Reported measurements

Measurements on KI (298 K) yield a standard entropy of 25.4 cal/(mol K).

By experiment, one obtains for U4O9 (α, cubic, 298 K) a standard entropy of 83.53 cal/(mol K).

Measurements on FeTe2 (298 K) yield a standard entropy of 23.94 cal/(mol K).

By experiment, one obtains for NH4ClO4 (solid, 298 K) a standard entropy of 44 cal/(mol K).

By experiment, one obtains for Hg2Br2 (298 K) a standard entropy of 52.28 cal/(mol K).

Measurements on HgTe (298 K) yield a standard entropy of 25.5 cal/(mol K).

By experiment, one obtains for Cr3Si (298 K) a standard entropy of 20.96 cal/(mol K).

Measurements on ZnI2 (298 K) yield a standard entropy of 38 cal/(mol K).

Measurements on As2O5 (298 K) yield a standard entropy of 25 cal/(mol K).

By experiment, one obtains for KAlSi3O8 (microcline, 298 K) a standard entropy of 52.47 cal/(mol K).

Measurements on BaI2 (298.15 K) yield a standard entropy of 40.9 cal/(mol K).

Measurements on Ge (crystalline, 298 K) yield a standard entropy of 7.432 cal/(mol K).

Measurements on CrS (298 K) yield a standard entropy of 15.3 cal/(mol K).

By experiment, one obtains for AsS (realgar, 298 K) a standard entropy of 15.18 cal/(mol K).

By experiment, one obtains for OsP2 (298 K) a standard entropy of 20 cal/(mol K).

Measurements on NbC0.702 (excluding vacancy-carbon mixing entropy, 298.15 K) yield a standard entropy of 7.63 cal/(mol K).

By experiment, one obtains for LiCl(H2O)1 (298 K) a standard entropy of 24.58 cal/(mol K).

By experiment, one obtains for V2O3 (R-3c, corundum, 298.15 K) a standard entropy of 23.5 cal/(mol K).

Measurements on HgI2 (298 K) yield a standard entropy of 42.4 cal/(mol K).

By experiment, one obtains for Fe3O4 (magnetite, 298 K) a standard entropy of 34.93 cal/(mol K).

Measurements on MgCl2(H2O)2 (298 K) yield a standard entropy of 43 cal/(mol K).

By experiment, one obtains for B10H14 (298 K) a standard entropy of 42.48 cal/(mol K).

Measurements on Ni3S2 (298 K) yield a standard entropy of 32 cal/(mol K).

By experiment, one obtains for Pb2SiO4 (crystalline, 298 K) a standard entropy of 44.6 cal/(mol K).

Measurements on InTe (298 K) yield a standard entropy of 25.26 cal/(mol K).

By experiment, one obtains for CaB4O7 (298 K) a standard entropy of 32.2 cal/(mol K).

By experiment, one obtains for NbC0.825 (excluding vacancy-carbon mixing entropy, 298.15 K) a standard entropy of 7.87 cal/(mol K).

By experiment, one obtains for TlIO3 (298 K) a standard entropy of 42.2 cal/(mol K).

Measurements on CaWO4 (I41/a, scheelite, 298 K) yield a standard entropy of 30.2 cal/(mol K).

By experiment, one obtains for BaS (298.15 K) a standard entropy of 18.7 cal/(mol K).

Measurements on SiO2 (γ-tridymite, low-temperature form, below 390 K, 298 K) yield a standard entropy of 10.4 cal/(mol K).

Measurements on FeF2 (298 K) yield a standard entropy of 20 cal/(mol K).